Values from experiment

Q: What unit cell has been measured for MnNb3S6 (P6322, powder, ordered 2s-NbS2 superstructure)?
A: a = 5.78 Å, c = 12.63 Å.

Q: What unit cell has been measured for NiTi (B19')?
A: a = 2.9 Å.

Q: What unit cell has been measured for CrVO3 (R-3c, corundum)?
A: a = 4.98 Å, c = 13.75 Å.

Task: give the experimental result for Li13Sn5 (trigonal).
Answer: unit cell a = 4.7 Å, c = 17.12 Å

Task: give the experimental result for TlBa2Ca2Cu3O9 (tetragonal).
Answer: unit cell a = 3.84 Å, c = 15.88 Å

Task: give the experimental result for MgH2 (P42/mnm, tetragonal).
Answer: unit cell a = 4.52 Å, c = 3.02 Å

Q: What unit cell has been measured for PbZrO3 (orthorhombic antiferroelectric, 298 K)?
A: a = 5.88 Å, b = 11.77 Å, c = 8.22 Å.

Q: What unit cell has been measured for KCa4FSi8O20(H2O)8 (P4/mnc, apophyllite)?
A: a = 8.96 Å, c = 15.78 Å.

Q: What unit cell has been measured for Fe2WO6 (tri-α-PbO2 type)?
A: a = 4.58 Å, b = 16.77 Å, c = 4.97 Å.

Task: give the experimental result for Fe5(SO4)6(OH)2(H2O)20 (copiapite).
Answer: unit cell a = 7.34 Å, b = 18.76 Å, c = 7.38 Å

Task: give the experimental result for Zr3Yb4O12 (R-3, low-temperature form, rhombohedral, hexagonal axes, partly ordered cations).
Answer: unit cell a = 9.65 Å, c = 9.02 Å

Task: give the experimental result for YBa2Cu3O6.75 (orthorhombic).
Answer: unit cell a = 3.82 Å, b = 3.88 Å, c = 11.7 Å

Task: give the experimental result for In(OH)3 (Pn-3m).
Answer: unit cell a = 7.96 Å

Q: What unit cell has been measured for U3O8 (high temperature form, trigonal, orthohexagonal cell axes)?
A: a = 6.82 Å, c = 4.14 Å.

Task: give the experimental result for TiCu3 (β').
Answer: unit cell a = 2.58 Å, b = 4.53 Å, c = 4.35 Å

Task: give the experimental result for (Bi3TiNbO9)2(Bi4Ti3O12) (film, 2-1 intergrowth natural superlattice, epitaxial on SrTiO3 (001)).
Answer: unit cell c = 83.3 Å

Task: give the experimental result for Co (film, hcp, 50 nm epitaxial on Cr(211)/MgO(110)).
Answer: unit cell a = 2.51 Å

Q: What unit cell has been measured for Li2CdSnS4 (orthorhombic)?
A: a = 7.96 Å, b = 6.97 Å, c = 6.49 Å.

Q: What unit cell has been measured for Pd2Al3 (P-3m1, Ni2Al3 type (D5_13), hexagonal)?
A: a = 4.22 Å, c = 5.15 Å.

Task: give the experimental result for AgGaGeS4 (orthorhombic, 298 K).
Answer: unit cell a = 12.02 Å, b = 22.92 Å, c = 6.87 Å

Task: give the experimental result for CdTiO3 (perovskite, distorted perovskite, multiple cell).
Answer: unit cell a = 7.58 Å, b = 7.61 Å, c = 7.58 Å

Q: What unit cell has been measured for Cs2MnCl4 (I4/mmm, powder, α, K2NiF4 type)?
A: a = 5.13 Å.

Task: give the experimental result for Li2Mg3Al2Si8O22(OH)2 (holmquistite, 298 K).
Answer: unit cell a = 18.29 Å, b = 17.67 Å, c = 5.28 Å

Q: What unit cell has been measured for MgC0.8(Ni0.99Fe0.01)3 (powder, cubic MgCNi3 type, 298 K)?
A: a = 3.79 Å.

Task: give the experimental result for SiS2 (C42 type).
Answer: unit cell a = 5.61 Å, b = 5.54 Å, c = 9.57 Å

Task: give the experimental result for LaFeO3 (distorted perovskite).
Answer: unit cell a = 5.56 Å, b = 5.57 Å, c = 7.86 Å

Q: What unit cell has been measured for V39Fe8Ti26.5Cr26.5 (Im-3m, bcc)?
A: a = 3.03 Å.

Q: What unit cell has been measured for MnSO4 (powder, α)?
A: b = 8.04 Å.

Task: give the experimental result for SnSe (orthorhombic).
Answer: unit cell a = 4.46 Å, b = 4.19 Å, c = 11.57 Å

Q: What unit cell has been measured for PbFCl (P4/nmm, matlockite)?
A: a = 4.11 Å, c = 7.23 Å.

Task: give the experimental result for Ne (Fm-3m, fcc, below -243.59 °C).
Answer: unit cell a = 4.46 Å

Task: give the experimental result for GdMnO2.96 (orthorhombic perovskite, quenched from 1400 C in air).
Answer: unit cell a = 5.31 Å, b = 5.84 Å, c = 7.43 Å